{"formula": "Co2SiO4 (olivine)", "source": "experimental", "density [g/cm³]": 4.7}
{"formula": "Ca2Mg5Si8O22(OH)2 (tremolite, natural, 298 K)", "source": "experimental", "density [g/cm³]": 3}
{"formula": "InSb (400 K)", "source": "experimental", "density [g/cm³]": 5.8}
{"formula": "BaAg2Sn2 (I4/mmm, ThCr2Si2 type, X-ray density)", "source": "experimental", "density [g/cm³]": 7.5}
{"formula": "GaTe (1025 K)", "source": "experimental", "density [g/cm³]": 5.3}
{"formula": "NaNO3 (soda niter, specific gravity of mineral)", "source": "experimental", "density [g/cm³]": 2.3}
{"formula": "NaHSeO3", "source": "experimental", "density [g/cm³]": 3.1}
{"formula": "PbBiSe2 (tetragonal, directly measured, below X-ray density)", "source": "experimental", "density [g/cm³]": 8.5}